As measured, Fe (γ, for O, 1223 to 1373 K) is found to have a diffusion prefactor D0 of 1.3 cm²/s.

Pd (for Pd) was studied experimentally, and its diffusion prefactor D0 equals 0.2 cm²/s.

CdS (for Au, 773 to 1073 K) was studied experimentally, and its diffusion prefactor D0 equals 200 cm²/s.

As measured, Ag (for Au, 923 to 1223 K) is found to have a diffusion prefactor D0 of 0.26 cm²/s.

NiO (for Ni, 1028 to 1973 K) was studied experimentally, and its diffusion prefactor D0 equals 0.015 cm²/s.

As measured, Nb (for Ni, 1261 to 1519 K) is found to have a diffusion prefactor D0 of 9.3 cm²/s.

CoO (self-diffusion in Co-deficient oxide scale at 0.2 atm O2, for Co, 1223 to 1573 K) was studied experimentally, and its diffusion prefactor D0 equals 0.005 cm²/s.

AgBr (for Br) was studied experimentally, and its diffusion prefactor D0 equals 30000 cm²/s.

V (Im-3m, bcc, for V) was studied experimentally, and its diffusion prefactor D0 equals 0.36 cm²/s.

Fe (Im-3m, α, ferromagnetic, for Sn, 900 to 1023 K) was studied experimentally, and its diffusion prefactor D0 equals 61000 cm²/s.

As measured, CdTe (under Te vapour pressure, for In, 928 to 973 K) is found to have a diffusion prefactor D0 of 0.009 cm²/s.

As measured, Al2O3 (polycrystal, for S, 1273 to 1473 K) is found to have a diffusion prefactor D0 of 4.8e-07 cm²/s.